Measured properties

compound & method & electron mobility [m²/(V s)] \\
\hline
GaAs (semi-insulating, Cr-doped, from mixed-conduction analysis, Hall, 298 K) & experiment & 0.48 \\
Pb0.78Sn0.22Te (n-type, doped with about 0.6 at.% In, Hall, 77 K) & experiment & 3.2 \\
Ge (diamond, Hall, 300 K) & experiment & 0.38 \\
GaAs (film, n-type LPE, donors 8.67e14 cm-3, compensation 0.53, 78 K) & experiment & 7.3 \\
Sb2Se3 (Pnma, orthorhombic, approximate value, 300 K) & experiment & 0.01 \\
Pb0.945Ge0.04Cr0.015Te (8.1e+18 carriers per cm³, n-type, Cr-doped, Hall, 4.2 K) & experiment & 1.3 \\
HgSe (F-43m, ZnS type, approximate value, 300 K) & experiment & 2 \\
Bi0.95Sb0.05 (1.2e+18 carriers per cm³, 0.01 at% Te doped, single-ellipsoid tensor component mu22, along bisectrix, 80 K) & experiment & 0.31 \\
Bi0.95Sb0.05 (1.4e+17 carriers per cm³, undoped, single-ellipsoid tensor component mu22, along bisectrix, 80 K) & experiment & 1.2 \\
CdS (300 K) & experiment & 0.021 \\
PbTe (film, n-type, highest obtained, epitaxial on BaF2, 77 K) & experiment & 3 \\
InAs (300 K) & experiment & 3.26 \\
HgTe0.6Se0.4 (F-43m, polycrystal, 2.1e+17 carriers per cm³, zincblende, Hall, 77 K) & experiment & 3.04 \\
InSb (298 K) & experiment & 7.7 \\
InAs0.54Sb0.46 (polycrystal, n-type, 273 K) & experiment & 3.2 \\
Bi (single-ellipsoid tensor component, tilt ignored, from galvanomagnetic data, along c, 80 K) & experiment & 33.3 \\